Reported measurements

- (NH4)2Ce(NO3)6 (at 589 nm, least principal value): refractive index (measured) 1.659
- PbTe (film, infrared): refractive index (measured) 5.6
- LuAlO3 (at 365 nm, Ce-doped): refractive index (measured) 1.94
- (CdSO4)3(H2O)8 (at 589 nm): refractive index (measured) 1.565
- ZrSiO4 (I41/amd, at 589 nm, zircon, along c, 298 K): refractive index (measured) 1.968
- CsBF4 (orthorhombic, single value listed): refractive index (measured) 1.35
- Fe(TaO3)2 (at 671 nm, tapiolite, along c): refractive index (measured) 2.42
- Mn13Al4Sb2Si2O28 (C2/m, at 589 nm, katoptrite, middle principal value): refractive index (measured) 1.95
- Cu5Pb2(UO2)2(SeO3)6(OH)6(H2O)2 (P-1, at 589 nm, demesmaekerite, least principal value): refractive index (measured) 1.835
- Mg3Si4O10(OH)2 (at 589 nm, talc, single value): refractive index (measured) 1.59
- NaCl (at 1000 nm): refractive index (measured) 1.53
- Al2O3 (R-3c, at 124069 nm, sapphire, along c): refractive index (measured) 3.4569
- CaV2O6(H2O)4 (at 589 nm, rossite, middle principal value): refractive index (measured) 1.77
- Tl2Zn(SO4)2(H2O)6 (at 656 nm, monoclinic, middle principal value): refractive index (measured) 1.6046
- ZnCl2 (I-42d, at 589 nm, α, least principal value): refractive index (measured) 1.687
- ZnS (F-43m, at 589 nm, sphalerite, approximate, natural gem mineral): refractive index (measured) 2.37
- TiO2 (P42/mnm, at 434 nm, rutile, in the basal plane): refractive index (measured) 2.8587
- CuSO4 (at 589 nm, orthorhombic, greatest principal value): refractive index (measured) 1.739
- Ca3Al2(SiO4)3 (Ia-3d, at 589 nm, grossular): refractive index (measured) 1.742
- Sc2O3 (film, at 550 nm, wavelength approximate): refractive index (measured) 1.89
- RbClO4 (at 486 nm, orthorhombic, greatest principal value): refractive index (measured) 1.4774
- Pb3CuCl2O2(OH)2 (P21/m, at 589 nm, chloroxiphite, middle principal value): refractive index (measured) 2.24
- Y2SiO5 (at 420 nm, Ce-doped): refractive index (measured) 1.8
- MgBeAl4O8 (at 589 nm, in the basal plane): refractive index (measured) 1.724
- CaZn2(PO4)2(H2O)2 (at 589 nm, scholzite, greatest principal value): refractive index (measured) 1.597
- CdTe (zincblende): refractive index (measured) 2.7
- PbCrO4 (P21/c, at 589 nm, crocoite, middle principal value): refractive index (measured) 2.37
- CaCO3 (at 589 nm, aragonite, middle principal value): refractive index (measured) 1.682
- NaLa(MoO4)2 (I41/a, approximate, 1-10% Nd-doped laser crystal): refractive index (measured) 1.97
- NaNO3 (at 589 nm, rhombohedral, along c): refractive index (measured) 1.334
- HAl(UO2)4(AsO4)4(H2O)40 (at 589 nm, arsenuranospathite): refractive index (measured) 1.538
- PbCO3 (Pnma, at 589 nm, cerussite, greatest principal value): refractive index (measured) 2.08